By experiment, one obtains for Na0.5K0.5NbO3 (ceramic, poled) a piezoelectric coefficient d31 of -32 pC/N.
Measurements on PbZn0.3067Nb0.6133Ti0.08O3 (PZN-8%PT, domain-engineered crystal) yield a piezoelectric coefficient d31 of -1460 pC/N.
Measurements on AlN yield a piezoelectric coefficient d31 of -3.2 pC/N.
Measurements on LiNa3(MoO4)2(H2O)6 (sign undetermined) yield a piezoelectric coefficient d31 of 1.3 pC/N.
By experiment, one obtains for Ba0.777Pb0.090Ca0.133TiO3 (ceramic, tetragonal perovskite, poled ceramic) a piezoelectric coefficient d31 of -20 pC/N.
Measurements on PbMg0.2267Nb0.4533Ti0.32O3 yield a piezoelectric coefficient d31 of -930 pC/N.
By experiment, one obtains for BaTiO3 (298 K) a piezoelectric coefficient d31 of -34.7 pC/N.
Measurements on Pb(Mg0.3333Nb0.6667)0.72Ti0.28O3 ([001]-poled, multidomain, effective 4mm symmetry, 298 K) yield a piezoelectric coefficient d31 of -569 pC/N.
Measurements on Pb(Mg0.24Nb0.48Ti0.28)O3 (perovskite, [011]-poled, polydomain, mm2 macroscopic symmetry, 298 K) yield a piezoelectric coefficient d31 of 447 pC/N.
Measurements on PbTi0.48Zr0.52O3 (ceramic) yield a piezoelectric coefficient d31 of -93.5 pC/N.
By experiment, one obtains for BaTiO3 (ceramic, poled ceramic) a piezoelectric coefficient d31 of -79 pC/N.
By experiment, one obtains for Pb(Zn0.33333Nb0.66667)0.92Ti0.08O3 (along [001], 298 K) a piezoelectric coefficient d31 of -1400 pC/N.
By experiment, one obtains for BaTiO3 (ceramic, poled, low signal, 298 K) a piezoelectric coefficient d31 of -78 pC/N.
By experiment, one obtains for Ba0.81Ca0.19TiO3 (ceramic, poled, magnitude printed without sign, 298 K) a piezoelectric coefficient d31 of -43 pC/N.
By experiment, one obtains for Pb3MgNb2O9 (ceramic, field-induced, maximum, at 1.2 MV/m bias, 291 K) a piezoelectric coefficient d31 of -72 pC/N.
By experiment, one obtains for BaTiO3 (343 K) a piezoelectric coefficient d31 of -42 pC/N.